Experimental results

Au0.090Pd0.910 (polycrystal, annealed and quenched, 298 K) | measured | Young's modulus 134 GPa
ZrSiO4 (I41/amd, zircon) | measured | Young's modulus 206 GPa
TiO2 (ceramic, extrapolated to zero porosity, 298 K) | measured | Young's modulus 282 GPa
Al (fcc) | measured | Young's modulus 69.3 GPa
Cu (polycrystal, commercial-purity copper C12300, 366.5 K) | measured | Young's modulus 114 GPa
Tl | measured | Young's modulus 8.1 GPa
Al2O3 (ceramic, dense sintered body, 298 K) | measured | Young's modulus 352 GPa
AlN (ceramic, sintered) | measured | Young's modulus 308 GPa
Cu12Sb4S13 (tetrahedrite, synthetic) | measured | Young's modulus 34 GPa
HfB2 (P6/mmm, AlB2 type) | measured | Young's modulus 500 GPa
PbTe (Fm-3m, NaCl type, along [100], 298 K) | measured | Young's modulus 107 GPa
Hf (wrought, annealed, 298 K) | measured | Young's modulus 138 GPa